formula, source, bond length [Å]
"H2SO4 (mean, unprotonated O, H2SO4 tetrahedra, for S-O)", measured, 1.426
"NaNH4SO4(H2O)2 (P212121, lecontite, phase I, S-O(4), for S-O, 298 K)", measured, 1.466
"Ca2B6O11(H2O)5 (colemanite, phase I, water O(9)-H(96), for O-H, 296 K)", measured, 0.99
"Na3As (hexagonal Na3As type, for Na-As)", measured, 2.94
Co (for Co-Co), measured, 2.501
"Cs2PbNb6Cl18 (mean, inner Cl ligand, for Nb-Cl)", measured, 2.46
"Mn0.98CoGe (P63/mmc, Ni2In type, for Co-Ge, 343 K)", measured, 2.36
"ErBa2Cu3O6.99 (Pmmm, orthorhombic, Cu(2)-O(3), in CuO2 sheet along a, for Cu-O)", measured, 1.924
Na3H(SO4)2 (for O-H), measured, 1.156
"Cu3VS4 (P-43m, sulvanite, metal-metal contact, for Cu-V)", measured, 2.7
"HoOF (CaF2 type, for Ho-(O,F))", measured, 2.391
"Rb2ZrCl6 (Fm-3m, powder, K2PtCl6 type, for Zr-Cl)", measured, 2.44
"BaSn2S3 (Sn4 site, shortest of three bonds, for Sn-S)", measured, 2.44
"LaCoO3 (R-3c, perovskite, for Co-O)", measured, 1.93
"(NbSe4)3I (P4/mnc, (NbSe4)3I type, tetragonal, Se2 pair, Se(1)-Se(2), for Se-Se)", measured, 2.34
"Tl4HgBr6 (two short bonds of distorted octahedron, for Hg-Br)", measured, 2.54